[measured] Ag4HgGe2S7 (monoclinic): density = 5.3 g/cm³
[measured] Ba(OH)2 (orthorhombic, 298 K): density = 4.5 g/cm³